YFe2 (incongruent) was studied experimentally, and its melting point equals 1120 °C. As measured, RhSb (congruent) is found to have a melting point of 1310 °C. As measured, Dy5S7 is found to have a melting point of 1540 °C. As measured, Y is found to have a melting point of 1510 °C. Na2ZnS2 (incongruent) was studied experimentally, and its melting point equals 615 °C. Cs2O (hexagonal) was studied experimentally, and its melting point equals 495 °C. As measured, Kr (fcc) is found to have a melting point of -157 °C. Ag3SbS3 (R3c, pyrargyrite) was studied experimentally, and its melting point equals 486 °C. As measured, NbCl5 is found to have a melting point of 203 °C. KMgF3 (perovskite) was studied experimentally, and its melting point equals 1090 °C. As measured, CeO2 is found to have a melting point of 2600 °C. Ca5(PO4)3F was studied experimentally, and its melting point equals 1650 °C. As measured, NbC (congruent) is found to have a melting point of 3600 °C. As measured, Bi(NO3)3(H2O)5 is found to have a melting point of 74 °C. As measured, POI3 is found to have a melting point of 53 °C. TaCr2 was studied experimentally, and its melting point equals 2020 °C. W (polycrystal, commercial wire) was studied experimentally, and its melting point equals 3400 °C. As measured, Ti0.65V0.35 (bcc, congruent minimum of solid solution) is found to have a melting point of 1600 °C. BaB6 (Pm-3m, CaB6 type) was studied experimentally, and its melting point equals 2270 °C. DyCl3(H2O)6 was studied experimentally, and its melting point equals 162 °C. K2VF5 (incongruent) was studied experimentally, and its melting point equals 795 °C. As measured, GeO2 (P3121, low quartz) is found to have a melting point of 1120 °C. As measured, Pt0.9078Ru0.0922 is found to have a melting point of 1810 °C. Na2CO3(H2O)10 was studied experimentally, and its melting point equals 34 °C. As measured, Ga2O3 (C2/m, β, congruent, approximate) is found to have a melting point of 1790 °C. As measured, SrO is found to have a melting point of 2530 °C. Dy2O3 was studied experimentally, and its melting point equals 2400 °C. As measured, Ce2O2S is found to have a melting point of 1950 °C. Mg was studied experimentally, and its melting point equals 650 °C. CdSe was studied experimentally, and its melting point equals 1250 °C. As measured, Na2CO3(H2O)10 (Cc, natron) is found to have a melting point of 34 °C. BeCl2 (approximate value) was studied experimentally, and its melting point equals 430 °C.